[measured] Cu2Ba6FeSn4S16 (cubic, calculated from X-ray cell): density = 4.323 g/cm³